Reported measurements

compound	refractive index (measured)
Mg3Si2O5(OH)4 (at 589 nm, antigorite, middle principal value)	1.551
Zn2SiO4 (at 589 nm, willemite, single value listed)	1.69
Te (at 4000 nm, along c, 298 K)	6.372
PbSO4 (Pnma, at 589 nm, anglesite, mean of principal indices)	1.88
Cd (at 578 nm)	1.8
ZrO2 (film, at 400 nm, monoclinic, polycrystalline film, average index)	2.068
Na6Mn2(CO3)4SO4 (at 589 nm)	1.544
Y3Al5O12 (at 1000 nm, garnet, doped with 0.725 wt% Nd)	1.82
KCo(NH3)2(NO2)4 (at 589 nm, greatest principal value)	1.76
K2CrO4 (at 589 nm, greatest principal value)	1.73
KCl (at 589.3 nm, sylvine, 298 K)	1.4904
SiC (at 589 nm, β)	2.6525